Measured properties

- Eu (298 K): resistivity (measured) 88.9 μΩ cm
- Fe (commercial purity, 293 K): resistivity (measured) 9.8 μΩ cm
- WSi2 (bulk): resistivity (measured) 40 μΩ cm
- Cu (conductivity, rounded to integer): resistivity (measured) 1.72 μΩ cm
- Cu0.805Zn0.195 (α (fcc), 80-20 brass by weight, annealed, 293 K): resistivity (measured) 5.4 μΩ cm
- Na (conductivity, 293 K): resistivity (measured) 4.55 μΩ cm
- Cu0.508Au0.492 (alloy, 25 wt% Cu, 293 K): resistivity (measured) 14.09 μΩ cm
- Ir (2400 K): resistivity (measured) 60.2 μΩ cm
- Cu0.989Ni0.011 (99 wt% Cu, 350 K): resistivity (measured) 3.27 μΩ cm
- Li (293 K): resistivity (measured) 9.29 μΩ cm
- Al (high purity, given as conductivity, 300 K): resistivity (measured) 2.65 μΩ cm
- Zn (at normal temperature, along c): resistivity (measured) 6.05 μΩ cm
- (Ca60Al40)99.5Au0.5 (amorphous, metallic glass): resistivity (measured) 310 μΩ cm
- Al (polycrystal, conductivity, annealed, 99.97% pure, 293 K): resistivity (measured) 2.65 μΩ cm
- Ni (99.6% Ni, 298 K): resistivity (measured) 8.7 μΩ cm
- Al71Pd20Re9 (icosahedral quasicrystal, 298 K): resistivity (measured) 2220 μΩ cm
- Al (polycrystal, hard-drawn wire, 293 K): resistivity (measured) 2.83 μΩ cm
- Sb (ideal, residual resistivity subtracted, 80 K): resistivity (measured) 7.2 μΩ cm
- Np (α, value at 300 K minus value at 4 K, 300 K): resistivity (measured) 123 μΩ cm
- Zr (compact ductile metal, 293 K): resistivity (measured) 41 μΩ cm
- Co (1473 K): resistivity (measured) 91.9 μΩ cm
- Ta (Im-3m, bcc, 1273 K): resistivity (measured) 54 μΩ cm
- Yb (residual resistivity subtracted, 80 K): resistivity (measured) 10.8 μΩ cm
- CeS (293 K): resistivity (measured) 170 μΩ cm